Measured properties

compound, source, electron mobility [cm²/(V s)]
"Se (α-monoclinic, drift)", lab-measured, 2
"CdTe (3.7e+16 carriers per cm³, n-type, In-diffused under Cd vapor, 300 K)", lab-measured, 360
"Sb2Se3 (orthorhombic, 300 K)", lab-measured, 15
"SnS2 (film, 1e+17 carriers per cm³, hexagonal, n-type, chemical bath deposited)", lab-measured, 48
"GaAs (film, 6.5e+17 carriers per cm³, heteroepitaxial film on (0001) sapphire)", lab-measured, 2480
"Si (Hall, 300 K)", lab-measured, 1880
"In0.72Ga0.28As0.60P0.40 (film, 3e+18 carriers per cm³, Ge-doped n-type LPE layer, nominal composition, Hall, 77 K)", lab-measured, 1100
Au (Hall), lab-measured, 33
"GaN (3.1e+17 carriers per cm³, hexagonal, n-type, Hall)", lab-measured, 430
"CdS0.83Te0.17 (film, n-type, co-sputtered, Hall)", lab-measured, 4.3
"CdSnAs2 (1e+18 carriers per cm³, n-type)", lab-measured, 11000
"CdTe (F-43m, sphalerite, 77 K)", lab-measured, 3000
"ZnO (film, 4e+17 carriers per cm³, Ga-doped, n-type, N-implanted 2e16 cm-2, not annealed, Hall)", lab-measured, 4.2
"CdS (majority carrier, lightly doped, 300 K)", lab-measured, 340
"SiC (P63mc, 6H, along a, 298 K)", lab-measured, 400
"Te (trigonal, in the basal plane, 298 K)", lab-measured, 1150